Task: give the experimental result for MnO (face-centered cubic).
Answer: magnetic order antiferromagnetic

Q: What magnetic order has been measured for BiFeO3 (long-period modulated)?
A: antiferromagnetic.

Q: What magnetic order has been measured for Sr2MnO4 (K2NiF4 type)?
A: antiferromagnetic.

Q: What magnetic order has been measured for UO2 (four-sublattice)?
A: antiferromagnetic.

Q: What magnetic order has been measured for MnCl2(H2O)4 (0.26 K)?
A: antiferromagnetic.

Task: give the experimental result for Y3Fe4.5Sc0.5O12 (Ia-3d, garnet).
Answer: magnetic order ferrimagnetic

Task: give the experimental result for MnAlF5.
Answer: magnetic order antiferromagnetic

Task: give the experimental result for Gd5Si2Ge2 (orthorhombic).
Answer: magnetic order ferromagnetic

Q: What magnetic order has been measured for HoAs (Fm-3m, rocksalt, zero field)?
A: antiferromagnetic.

Q: What magnetic order has been measured for MnO2 (helical (screw) spin structure proposed)?
A: antiferromagnetic.

Task: give the experimental result for Pr0.5Sr0.5MnO3 (A-type; ferromagnetic metal at higher temperature).
Answer: magnetic order antiferromagnetic

Q: What magnetic order has been measured for PrNi2Si2 (incommensurate amplitude-modulated, moments along c)?
A: antiferromagnetic.